Task: give the experimental result for TeO2 (shear mode, along [001]).
Answer: transverse speed of sound 2100 m/s

Task: give the experimental result for SiO2 (quartz, fast transverse wave, along a).
Answer: transverse speed of sound 5100 m/s

Q: What transverse speed of sound has been measured for Mo (Im-3m, bcc)?
A: 3510 m/s.

Q: What transverse speed of sound has been measured for Zn4Si2O7(OH)2(H2O) (hemimorphite, single observed shear mode, near a-b plane; along = direction cosines, along [-0.951,-0.306,0.034], 298 K)?
A: 2550 m/s.